Values from experiment

FeO(OH) (lepidocrocite, for Fe, 298 K) | experimental | quadrupole splitting 0.53 mm/s
Ba7CuFe6F34 (C2/m, site 1 (8j), for Fe, 300 K) | experimental | quadrupole splitting 0.66 mm/s
CaFeSi2O6 (pyroxene, Fe2+ at M1, 3Ca neighbours, synthetic, for Fe, 298 K) | experimental | quadrupole splitting 2.2 mm/s
CoSi (57Fe probe at Co site, for Fe) | experimental | quadrupole splitting 0.17 mm/s